formula, source, ordered moment [μB]
"Er0.9Dy0.1 (basal-plane component of cone, average per rare-earth atom, in the basal plane, 4.2 K)", experimental, 5.1
"ErCrO3 (orthorhombic perovskite, for Er)", experimental, 5.2
"Mn (I-43m, α, site II, for Mn, 4.4 K)", experimental, 1.7
"Fe4N (Pm-3m, E2_1 cubic, 1a site, for Fe)", experimental, 3